According to lab measurements, C28.6CdBr2.1 (stage 3 graphite intercalation compound, c-axis identity period (layer repeat)) has a unit cell of c = 16.62 Å.

In the laboratory, Al2(WO4)3 (orthorhombic) shows a unit cell of a = 12.588 Å, b = 9.055 Å, c = 9.107 Å.

In the laboratory, Y(Fe0.89Mo0.11)12 (I4/mmm, ThMn12 type) shows a unit cell of a = 8.514 Å, c = 4.775 Å.

In the laboratory, K2B(CN)3 (orthorhombic, 150 K) shows a unit cell of a = 13.451 Å, b = 10.53 Å, c = 8.958 Å.

According to lab measurements, ZrS1.6Se0.4 (hexagonal) has a unit cell of a = 3.677 Å, c = 5.894 Å.

According to lab measurements, PtB (P63/mmc, anti-NiAs type) has a unit cell of a = 3.36 Å, c = 4.06 Å.

In the laboratory, Pb2Sb2O7(H2O) (Fd-3m, bindheimite, pyrochlore type) shows a unit cell of a = 10.4 Å.

According to lab measurements, PdBe (Pm-3m, CsCl type) has a unit cell of a = 2.819 Å.

In the laboratory, (LiBH4)(NH3BH3) (monoclinic) shows a unit cell of a = 14.313 Å, b = 4.363 Å, c = 15.35 Å.

In the laboratory, BP (F-43m, zincblende) shows a unit cell of a = 4.52 Å.

In the laboratory, KSrNaXeO6 (Fm-3m, powder, double perovskite) shows a unit cell of a = 8.192 Å.

According to lab measurements, Pr2(SO4)3(H2O)5 (monoclinic) has a unit cell of a = 13.7 Å, b = 9.5 Å, c = 10.3 Å.